compound	core-level binding energy (experimental) [eV]
B (1s, from valence band top, for B)	188
Ta2O5 (amorphous, film, 1s, e-beam evaporated, C 1s at 285.0 eV, for O)	530.8
AlF1.9(OH)1.1(H2O)1 (powder, pyrochlore, Al 2s, charge reference C 1s 285 eV, for Al)	120.9
Ba(ReO4)2 (4f7/2, for Re)	46.2